Mg0.85Fe0.15SiO3 (orthopyroxene, displacement along [-101], along [101]) | measured | transverse speed of sound 4.898 km/s
BaMnF4 (orthorhombic, polarised along b, along c, 298 K) | measured | transverse speed of sound 2.15 km/s
FeBO3 (approximate, polarised parallel to static magnetic field, along c) | measured | transverse speed of sound 4.8 km/s
CaMgSi2O6 (diopside, displacement along [010], along [101]) | measured | transverse speed of sound 4.17 km/s
NaI (polarised along [1-10], along [110], 293 K) | measured | transverse speed of sound 1.73 km/s
Na0.47Ca0.53Al1.53Si2.47O8 (plagioclase, displacement along [100], along [011]) | measured | transverse speed of sound 3.44 km/s
Cu2GeSe3 (298 K) | measured | transverse speed of sound 2.41 km/s
Pb (isotropic average from elastic moduli, 298 K) | measured | transverse speed of sound 0.89 km/s
MgO (Fm-3m, polycrystal, periclase, 298 K) | measured | transverse speed of sound 5.997 km/s
LiF (Fm-3m, rock salt, adiabatic, Hill average from single-crystal constants, 298 K) | measured | transverse speed of sound 4.308 km/s
InAs (F-43m, 2.4e+17 carriers per cm³, zincblende, n-type, polarised along [001], along [110], 77 K) | measured | transverse speed of sound 2.68 km/s
LiNbO3 (propagation along x, polarised perpendicular to x, about 59 deg to y, along a) | measured | transverse speed of sound 4.0341 km/s
CaCO3 (R-3c, calcite, average for zero-porosity isotropic aggregate) | measured | transverse speed of sound 3.36 km/s
Mn2SiO4 (isotropic average, from elastic constants, 700 K) | measured | transverse speed of sound 3.512 km/s
ZnO (film, textured polycrystalline sputtered film, density 12% below single crystal) | measured | transverse speed of sound 2.6 km/s
SiO2 (amorphous, fused quartz, 298 K) | measured | transverse speed of sound 3.74 km/s
CaMgSi2O6 (diopside (pyroxene)) | measured | transverse speed of sound 4.51 km/s
NaCl (Fm-3m, rock salt, Hill average from single-crystal constants, 297 K) | measured | transverse speed of sound 2.605 km/s
Pd77.5Ni6Si16.5 (amorphous, 298 K) | measured | transverse speed of sound 1.75 km/s
Si3N4 (ceramic) | measured | transverse speed of sound 6.25 km/s
Ni (along [111]) | measured | transverse speed of sound 2.97 km/s
Pt (quasi-isotropic, 298 K) | measured | transverse speed of sound 1.713 km/s
GaSb (F-43m, zincblende, along [111]) | measured | transverse speed of sound 2.33 km/s
Na0.71Ca0.29Al1.29Si2.71O8 (plagioclase, displacement along [010], along [101]) | measured | transverse speed of sound 3.1 km/s
SrMoO4 (Hill average from single-crystal elastic constants) | measured | transverse speed of sound 2.712 km/s
NaI (cubic, along [111], 298 K) | measured | transverse speed of sound 1.62 km/s
Pt (cubic, 0 K) | measured | transverse speed of sound 1.747 km/s
NaBi(MoO4)2 (I41/a, scheelite type, polarised along [001], along [100]) | measured | transverse speed of sound 2.1 km/s
MgSiO3 (perovskite, 298 K) | measured | transverse speed of sound 6.69 km/s
Gd (293 K) | measured | transverse speed of sound 1.677 km/s
LiNbO3 (shear mode of 41-degree X plate, along 41-degree rotated X) | measured | transverse speed of sound 4.8 km/s
CaO (Fm-3m, polycrystal, rock salt) | measured | transverse speed of sound 4.88 km/s